Forbidden gap
- PbBi2Te4: 0.2 eV
- LiInTe2: 1.5 eV